Values from experiment

## Na2SiO3 (298 K)
Measured results
formation enthalpy: -363 kcal/mol

## Na2O2
Measured results
formation enthalpy: -124 kcal/mol

## Nb2O5 (high temperature form, 298 K)
Measured results
formation enthalpy: -454 kcal/mol

## CrO3 (298 K)
Measured results
formation enthalpy: -141 kcal/mol

## Sb2Se3 (298 K)
Measured results
formation enthalpy: -30 kcal/mol

## FeTiO3 (R-3, ilmenite)
Measured results
formation enthalpy: -288 kcal/mol

## ErCl3 (γ, 298 K)
Measured results
formation enthalpy: -232 kcal/mol

## MnS2 (hauerite, 298 K)
Measured results
formation enthalpy: -58 kcal/mol

## VI2 (P-3m1, CdI2 type, 298 K)
Measured results
formation enthalpy: -63 kcal/mol

## Ag2S (rhombic, 298 K)
Measured results
formation enthalpy: -7.6 kcal/mol

## Sr3Fe2O6 (298 K)
Measured results
formation enthalpy: -685 kcal/mol

## Sr4Al2O7 (β, 298 K)
Measured results
formation enthalpy: -975 kcal/mol

## TiCl2 (CdI2 type, 298 K)
Measured results
formation enthalpy: -123 kcal/mol

## PbCO3 (crystalline)
Measured results
formation enthalpy: -167 kcal/mol

## NiSe2 (298 K)
Measured results
formation enthalpy: -26 kcal/mol

## CsOH (298 K)
Measured results
formation enthalpy: -100 kcal/mol